{"formula": "CoSn1.5Te1.5 (skutterudite)", "source": "measured", "unit cell": "a = 9.128 Å"}
{"formula": "MgCuAl (P63/mmc, MgZn2 type (C14))", "source": "measured", "unit cell": "a = 5.09 Å, c = 8.35 Å"}
{"formula": "CdSO3", "source": "measured", "unit cell": "a = 5.547 Å, b = 12.542 Å, c = 8.499 Å"}
{"formula": "UPt4Ge12 (Im-3, filled skutterudite)", "source": "measured", "unit cell": "a = 8.589 Å"}
{"formula": "S (monoclinic, 376 K)", "source": "measured", "unit cell": "a = 10.9 Å, b = 10.96 Å, c = 11.02 Å"}
{"formula": "HgBa2Ca2Cu3O8 (Hg-1223, underdoped, 293 K)", "source": "measured", "unit cell": "a = 3.844 Å"}
{"formula": "TiN (fcc)", "source": "measured", "unit cell": "a = 4.233 Å"}
{"formula": "Al (high-purity; printed as Å, old X-unit scale)", "source": "measured", "unit cell": "a = 4.049 Å"}
{"formula": "Y2Fe14B (tetragonal)", "source": "measured", "unit cell": "a = 8.75 Å, c = 12.04 Å"}
{"formula": "CuTb3SiSe7 (hexagonal)", "source": "measured", "unit cell": "a = 10.31 Å"}
{"formula": "SiC (P63mc, 6H, 297 K)", "source": "measured", "unit cell": "a = 3.081 Å, c = 15.117 Å"}
{"formula": "NbCl5 (monoclinic)", "source": "measured", "unit cell": "b = 17.98 Å, c = 5.888 Å"}